Measured properties

When Zn is measured, the shear modulus is 39 GPa.
Researchers measured NaCl (Fm-3m, halite, isotropic average, 298 K) and found that its shear modulus is 14.7 GPa.
When Mn (α) is measured, the shear modulus is 79.5 GPa.
When ZrO2 (293 K) is measured, the shear modulus is 104 GPa.